Pd5Pu3 (orthorhombic) by measurement -> unit cell a = 9.201 Å, b = 7.159 Å, c = 9.771 Å